Measured properties

Q: What Schottky barrier for electrons has been measured for SiO2 (amorphous, film, metal-SiO2-Si(100) tunnel diodes, oxide 2-4 nm, mean value, with Ti)?
A: 2.7 eV.

Task: give the experimental result for Si (n-type Si, with ErSi2).
Answer: Schottky barrier for electrons 0.39 eV

Task: give the experimental result for SiC (P63mc, 4H, with Ti).
Answer: Schottky barrier for electrons 1.1 eV

Q: What Schottky barrier for electrons has been measured for Si (zero applied bias, with Au)?
A: 0.815 eV.